Molybdenum diboride has a gap of 0 eV. It is a metal.

The gap in Cd₁₂Ge₁₇B₈O₅₈ amounts to about 4.27 eV.